Q: What Poisson's ratio has been measured for ZrO2 (ceramic, commercial gauge block ceramic)?
A: 0.3.

Q: What Poisson's ratio has been measured for Ag (polycrystal, hard-drawn)?
A: 0.39.

Q: What Poisson's ratio has been measured for SiO2 (amorphous, from measured elastic constants)?
A: 0.17.

Task: give the experimental result for Si (isotropic average).
Answer: Poisson's ratio 0.22

Task: give the experimental result for Be (hexagonal close-packed).
Answer: Poisson's ratio 0.039

Task: give the experimental result for Pb (typical value, 293 K).
Answer: Poisson's ratio 0.44

Task: give the experimental result for Si0.8Ge0.2.
Answer: Poisson's ratio 0.24

Task: give the experimental result for GaN (298 K).
Answer: Poisson's ratio 0.18

Q: What Poisson's ratio has been measured for Zn (cph)?
A: 0.25.

Q: What Poisson's ratio has been measured for SiO2 (coesite, isotropic aggregate average from single-crystal elastic constants, 298 K)?
A: 0.274.

Q: What Poisson's ratio has been measured for LiF (polycrystal, 298 K)?
A: 0.23.

Task: give the experimental result for CaCO3 (R-3c, calcite).
Answer: Poisson's ratio 0.317

Task: give the experimental result for SiC (approximate value, 298 K).
Answer: Poisson's ratio 0.14

Task: give the experimental result for Cu (Fm-3m, polycrystal, fcc, derived from measured elastic moduli).
Answer: Poisson's ratio 0.35

Q: What Poisson's ratio has been measured for Ni (isotropic-solid value)?
A: 0.276.

Task: give the experimental result for Sc (P63/mmc, close-packed hexagonal).
Answer: Poisson's ratio 0.269

Task: give the experimental result for Si3N4 (ceramic, sintered, with sintering aids, average of commercial grades).
Answer: Poisson's ratio 0.24

Q: What Poisson's ratio has been measured for H2O (polycrystal, ice, 273 K)?
A: 0.33.

Task: give the experimental result for MgAl2O4 (isotropic, derived from measured elastic moduli, 500 K).
Answer: Poisson's ratio 0.279

Task: give the experimental result for SiC (F-43m, β, ZnS type).
Answer: Poisson's ratio 0.192

Q: What Poisson's ratio has been measured for C (amorphous, film, tetrahedral amorphous carbon (ta-C))?
A: 0.12.

Q: What Poisson's ratio has been measured for Al6Si2O13 (ceramic, mullite, ceramic of density 2.80 g/cm3)?
A: 0.25.

Q: What Poisson's ratio has been measured for Na0.7WO3 (cubic, Hill average of measured adiabatic single-crystal elastic constants, 436 K)?
A: 0.186.

Task: give the experimental result for HfNiSn (polycrystal, half-Heusler).
Answer: Poisson's ratio 0.223